Experimental results

- Mg(OH)2 (O 1s, average of database entries, for O): core-level binding energy (experimental) 530.9 eV
- Mo2C (3d3/2, for Mo): core-level binding energy (experimental) 231.1 eV
- Si (2p, substrate after 2 keV Ar+ etching through oxide, for Si): core-level binding energy (experimental) 99.3 eV
- Ni70Au30 (3p1/2,3/2 unresolved, for Ni): core-level binding energy (experimental) 65.9 eV
- FeS (2p, species in wear transfer film, C 1s at 284.8 eV, for S): core-level binding energy (experimental) 161.6 eV
- W (4d line, for W): core-level binding energy (experimental) 243.3 eV
- PbTe (3d3/2, for Te): core-level binding energy (experimental) 582.7 eV
- Au (5p3/2, for Au): core-level binding energy (experimental) 57.2 eV
- BN (film, 1s, ion-beam-deposited film, boron-rich with minor carbide, for B): core-level binding energy (experimental) 190 eV
- Ti4AlN3 (1s, for N): core-level binding energy (experimental) 396.9 eV
- Ti (2p3/2 (L3), for Ti): core-level binding energy (experimental) 454 eV
- CeO2 (powder, O 1s, lattice oxygen, for O): core-level binding energy (experimental) 529.7 eV